Measured properties

| compound | elastic constant C44 [GPa], measured |
|---|---|
| LiNbO3 (constant electric field) | 59.5 |